Laboratory data

compound, source, unit cell
RhSb2, experimental, c = 6.67 Å
"TmZn3 (powder, YZn3 type)", experimental, "a = 6.66 Å, b = 4.33 Å, c = 10 Å"
LaNiBN (tetragonal), experimental, c = 7.58 Å
CaCe3(CO3)4F3 (B2S (2H)), experimental, "a = 7.06 Å, c = 37.68 Å"
Pr1.112Fe4B4 (298 K), experimental, a = 7.15 Å
RbPdF3 (cubic perovskite), experimental, a = 4.29 Å
"Pa (Im-3m, β, bcc, high-temperature phase, stable 1170-1575 °C)", experimental, a = 3.81 Å
"B (P42/nnm, α-tetragonal, possibly impurity-stabilised)", experimental, "a = 8.75 Å, c = 5.06 Å"
CuCrMnO4 (Fd-3m), experimental, a = 8.31 Å
"SnO2 (P42/mnm, rutile, low temperature)", experimental, "a = 4.74 Å, c = 3.19 Å"
SmMnO3 (orthorhombic), experimental, b = 5.84 Å
"Na2Al2Si3O10 (metanatrolite, dehydrated natrolite, 723 K)", experimental, "a = 16.58 Å, b = 17.43 Å, c = 6.46 Å"
"VB2 (P6/mmm, C32)", experimental, "a = 3 Å, c = 3.06 Å"
"NbC0.95 (Fm-3m, B1 (NaCl type))", experimental, a = 4.47 Å
"ThO2 (Fm-3m, fluorite, 15 ppm metal impurities, 293 K)", experimental, a = 5.6 Å
Mn2GeTe4 (orthorhombic), experimental, a = 13.94 Å
"FeTaO4 (P42/mnm, rutile)", experimental, "a = 4.68 Å, c = 3.05 Å"
"Pt (Fm-3m, fcc, 291 K)", experimental, a = 3.92 Å
C60 (hexagonal closest packed), experimental, "a = 10.02 Å, c = 16.39 Å"
Pb3AlF9(H2O) (aravaipaite), experimental, "a = 5.84 Å, b = 25.2 Å, c = 5.65 Å"
"Cs2NaEuCl6 (Fm-3m, elpasolite (cubic K2NaAlF6 type))", experimental, a = 10.81 Å
"Nd3Fe24.5Cr4.5 (Nd3(Fe,Ti)29 type)", experimental, "a = 10.62 Å, b = 8.56 Å, c = 9.71 Å"
"Mn47.0Ni41.8Sn11.2 (Fm-3m, powder, cubic Heusler austenite, post-annealed, main phase of two-phase Mn50Ni40Sn10, 298 K)", experimental, a = 5.99 Å
AlN, experimental, "a = 3.1 Å, c = 4.96 Å"